Laboratory data

Task: give the experimental result for FeWO4 (P2/c).
Answer: magnetic order antiferromagnetic

Task: give the experimental result for UAsS.
Answer: magnetic order ferromagnetic

Q: What magnetic order has been measured for MnGaGe?
A: ferromagnetic.

Task: give the experimental result for Co(NH4)2(SO4)2(H2O)6.
Answer: magnetic order antiferromagnetic

Task: give the experimental result for MnCr2S3Se (Fd-3m, spinel).
Answer: magnetic order ferrimagnetic

Task: give the experimental result for CoPt (Fm-3m, fcc, atomically disordered).
Answer: magnetic order ferromagnetic

Task: give the experimental result for La2NiO4 (tetragonal, with weak ferromagnetism, net moment perpendicular to NiO2 plane).
Answer: magnetic order antiferromagnetic

Q: What magnetic order has been measured for CoFeNiAl1.25Cr (Im-3m, polycrystal, bcc, 5 K)?
A: ferromagnetic.

Q: What magnetic order has been measured for CrCl2 (body-centred ordering of the third kind)?
A: antiferromagnetic.

Q: What magnetic order has been measured for Ba2YRuO6 (double perovskite)?
A: antiferromagnetic.

Q: What magnetic order has been measured for Ba3NaIr2O9 (hexagonal perovskite)?
A: antiferromagnetic.

Q: What magnetic order has been measured for NiZrF6(H2O)6 (R-3)?
A: ferromagnetic.

Q: What magnetic order has been measured for Er (at low temperatures)?
A: ferromagnetic.

Q: What magnetic order has been measured for EuS0.989Br0.011 (Fm-3m, rock-salt)?
A: ferromagnetic.

Q: What magnetic order has been measured for FeNi (P4/mmm, CuAu type, ordered state)?
A: ferromagnetic.

Q: What magnetic order has been measured for Cr (sinusoidally modulated)?
A: antiferromagnetic.

Q: What magnetic order has been measured for MnHg (tetragonally distorted CsCl type)?
A: antiferromagnetic.

Task: give the experimental result for Dy2O2SO4 (collinear, moments along a).
Answer: magnetic order antiferromagnetic

Q: What magnetic order has been measured for GdRh?
A: ferromagnetic.

Task: give the experimental result for Ni (strong itinerant-electron ferromagnet).
Answer: magnetic order ferromagnetic

Q: What magnetic order has been measured for Gd0.15Ca0.85MnO3?
A: antiferromagnetic.

Task: give the experimental result for FeOOH (β).
Answer: magnetic order antiferromagnetic

Q: What magnetic order has been measured for Fe0.5Cu0.5Cr2S4 (F-43m, powder, cation-ordered spinel, 298 K)?
A: ferrimagnetic.

Task: give the experimental result for GdRh4B4.
Answer: magnetic order ferromagnetic

Task: give the experimental result for RbFeS2 (C2/c).
Answer: magnetic order antiferromagnetic

Q: What magnetic order has been measured for CeAuSb2 (P4/nmm)?
A: antiferromagnetic.

Q: What magnetic order has been measured for Pb3Fe2TeO9 (perovskite)?
A: antiferromagnetic.

Q: What magnetic order has been measured for Tb (low-temperature phase)?
A: ferromagnetic.

Q: What magnetic order has been measured for Co2TiO4 (Fd-3m, spinel)?
A: ferrimagnetic.

Task: give the experimental result for Fe0.50Mn0.45Al0.05 (Fm-3m, fcc).
Answer: magnetic order antiferromagnetic

Task: give the experimental result for Er (spiral antiferromagnetic at higher temperature).
Answer: magnetic order ferromagnetic

Task: give the experimental result for EuCo2P2 (I4/mmm, ThCr2Si2 type, spiral along c, ferromagnetic basal planes, for Eu).
Answer: magnetic order antiferromagnetic